Reported measurements

formula	diffusion prefactor D0 (experimental) [cm²/s]
Mg (P63/mmc, hcp, for Mg, 775 to 906 K)	1.8
Fe (polycrystal, γ, for Fe, 1223 to 1473 K)	2.5
Sn (self-diffusion, for Sn)	9.2
Pb0.66Tl0.34 (for Pb, 480 to 596 K)	0.37
Fe (Fm-3m, γ, for Mo)	0.068
GaP (for Zn, 973 to 1573 K)	1
Au (for H, 523 to 1073 K)	0.0021
Fe0.9938Mo0.0062 (polycrystal, paramagnetic, for Fe, 953 to 1173 K)	24
U (Im-3m, γ, for Cu)	0.002
InP (for Cd, 973 to 1173 K)	1.8
Fe0.95Mn0.05 (γ, chemical interdiffusion coefficient, for Mn, 1283 to 1523 K)	6
Al0.1992Ni0.7495Ti0.0513 (for Ni, 1173 to 1573 K)	0.055